Experimental results

According to lab measurements, Si (high purity, Hall, 300 K) has a hole mobility of 370 cm²/(V s).